Measurements on C (diamond, polarised along [1-10], along [110], 293 K) yield a transverse speed of sound of 12 km/s. By experiment, one obtains for MgAl2O4 (Fd-3m, spinel, natural ordered spinel, isotropic average from single-crystal elastic constants, 298 K) a transverse speed of sound of 5.5 km/s. By experiment, one obtains for MnF2 (polarised along [010], along [100], 4.2 K) a transverse speed of sound of 4.4 km/s. Measurements on KMg3AlSi3O10(OH)2 (phlogopite, displacement along [001]; density 2.80 g/cm3, along [110]) yield a transverse speed of sound of 1.4 km/s. By experiment, one obtains for V (cubic, 0 K) a transverse speed of sound of 2.9 km/s. Measurements on Th (cubic, 0 K) yield a transverse speed of sound of 1.6 km/s. By experiment, one obtains for Al2O3 (sapphire, along c) a transverse speed of sound of 6 km/s. By experiment, one obtains for H2O (ice) a transverse speed of sound of 2 km/s. Measurements on RbMnF3 (polycrystal, perovskite structure) yield a transverse speed of sound of 2.8 km/s. Measurements on NaCl (halite) yield a transverse speed of sound of 2.5 km/s. Measurements on Mn2SiO4 (olivine, Hill average of single-crystal constants, 298 K) yield a transverse speed of sound of 3.6 km/s. Measurements on BeO yield a transverse speed of sound of 7.3 km/s. Measurements on B4C (ceramic) yield a transverse speed of sound of 8.7 km/s. Measurements on Pd (along [100], 293 K) yield a transverse speed of sound of 2.4 km/s. By experiment, one obtains for MnF2 (P42/mnm, rutile, Hill average of single-crystal constants, 293 K) a transverse speed of sound of 2.8 km/s. By experiment, one obtains for Si (cubic) a transverse speed of sound of 5.3 km/s.